Values from experiment

According to lab measurements, Pd2Si (at 590.4 nm, hexagonal, along c) has an extinction coefficient of 3.051.